Values from experiment

Experiments find that Fe (298 K) has a shear modulus of 80 GPa.